Values from experiment

Mn2O3 (298 K) | lab-measured | formation enthalpy -957 kJ/mol
HgO (montroydite (red, orthorhombic), 298.15 K) | lab-measured | formation enthalpy -90.83 kJ/mol